KO3 (KO3 type, Curie-Weiss above 50 K) was studied experimentally, and its Curie-Weiss temperature equals -34 K.
ErCd (Pm-3m, CsCl type, sample with excess rare earth) was studied experimentally, and its Curie-Weiss temperature equals 10 K.
As measured, UGa2 (P6/mmm, AlB2 type) is found to have a Curie-Weiss temperature of 125.5 K.
As measured, HoAl1.76Ni0.24 is found to have a Curie-Weiss temperature of 30 K.
HoN was studied experimentally, and its Curie-Weiss temperature equals 12 K.
CrHPO3(H2O) was studied experimentally, and its Curie-Weiss temperature equals -10 K.
As measured, NdFe4As12 (filled skutterudite, Curie-Weiss fit above 150 K) is found to have a Curie-Weiss temperature of -35 K.
Er (polycrystal) was studied experimentally, and its Curie-Weiss temperature equals 36 K.
NiO (Fm-3m, NaCl type) was studied experimentally, and its Curie-Weiss temperature equals -1310 K.
EuO (Fm-3m, NaCl type) was studied experimentally, and its Curie-Weiss temperature equals 74.2 K.
As measured, Dy3Ga5O12 (Ia-3d, garnet, liquid-helium temperature fit with constant term 0.1 emu/mol) is found to have a Curie-Weiss temperature of -0.1 K.
Mn0.3NbS2 (from data below 100 K) was studied experimentally, and its Curie-Weiss temperature equals 40 K.
As measured, Nd2NiGe3 (polycrystal, AlB2-derived hexagonal, fit above 50 K) is found to have a Curie-Weiss temperature of -0.58 K.
As measured, ErNi0.90Al1.10 (P-62m, Fe2P type) is found to have a Curie-Weiss temperature of 0 K.
As measured, FeF2 (body-centred tetragonal magnetic ion lattice) is found to have a Curie-Weiss temperature of -117 K.
As measured, UGa2 is found to have a Curie-Weiss temperature of 133 K.
Eu0.8Gd0.2Te was studied experimentally, and its Curie-Weiss temperature equals 28 K.
As measured, MnWO4 is found to have a Curie-Weiss temperature of -71.3 K.
As measured, Ge0.5Mn0.5Te is found to have a Curie-Weiss temperature of 156 K.
As measured, Ti0.258Ni0.242Al0.500 is found to have a Curie-Weiss temperature of -8 K.
CoSO4 (Cmcm, α) was studied experimentally, and its Curie-Weiss temperature equals -47 K.
As measured, MnAs0.5Sb0.5 is found to have a Curie-Weiss temperature of 458 K.
CrBr3 (Curie-Weiss fit above about 130 K) was studied experimentally, and its Curie-Weiss temperature equals 54 K.
MnCo2O4 was studied experimentally, and its Curie-Weiss temperature equals -380 K.